| formula | electron mobility [cm²/(V s)], experimental |
|---|---|
| Ge (n-type, 0.415 ohm cm, Hall factor 3pi/8, Hall, 298 K) | 2150 |
| GaAs (approximate) | 8600 |
| GaSb (n-type, donors 1e18 per cm3 or more) | 4000 |
| Al (bulk metal, Hall, 298 K) | 10 |
| SiC (P63mc, 6H, varies with doping density, along c, 300 K) | 60 |
| SiC (P63mc, 6H, highest mobility, 300 K) | 500 |
| GaSb (F-43m, zinc blende, Hall, 300 K) | 3800 |
| InN (300 K) | 3100 |
| Mg2Si (Fm-3m, CaF2 type, 300 K) | 406 |
| SiO2 (amorphous, vitreous, approximate value, carriers produced by ionizing radiation, drift, 298 K) | 20 |
| Te (P3121, hexagonal, 300 K) | 1100 |
| Al0.83Ga0.17As (6.4e+17 carriers per cm³, n-type, Si-containing, Hall, 300 K) | 140 |
| Si (Fd-3m, diamond, intrinsic or unintentionally doped, 300 K) | 1400 |
| In2O3 (film, 1.1e+21 carriers per cm³, Sn-doped, spray-deposited, vacuum annealed, Hall) | 43 |
| CdS (highest experimental value, Hall, 300 K) | 350 |
| GaAs (very pure material, approximate, Gamma minimum) | 8000 |
| AgCl (low-field, zero magnetic field, photoelectrons, impurity-limited, sample-dependent, drift, 4.2 K) | 38000 |
| SrTiO3 (298 K) | 6 |
| Si (P-implanted layer, P concentration 2e21 cm-3, approximate, drift) | 40 |
| GaN (P63mc, wurtzite, approximate, 300 K) | 1400 |
| InAs (F-43m, zincblende, lattice mobility) | 22600 |
| CuBr | 30 |
| FeS2 (Pa-3, pyrite, approximate) | 100 |
| Si (Fd-3m, cubic diamond, drift, 298 K) | 1500 |
| ZnO (approximate, hydrothermally grown, resistivity about 10 ohm cm, 298 K) | 100 |
| C (graphene, epitaxial graphene on C-face SiC, n-type, sheet density 1.27e12 cm^-2, best sample, 300 K) | 15000 |
| GaAs (F-43m, 1e+17 carriers per cm³, zincblende, 77 K) | 5200 |
| In2Te3 (F-43m, sphalerite, high-temperature form, 300 K) | 50 |
| Au (Hall, 298 K) | 31 |
| GaAs (film, 1e+15 carriers per cm³, n-type, undoped, MOCVD from tertiary butylarsine, 77 K) | 53000 |
| GaSb (F-43m, 2e+18 carriers per cm³, zincblende, n-type, Te-doped, 77 K) | 6000 |
| InSb (highest experimental value, Hall, 77 K) | 1200000 |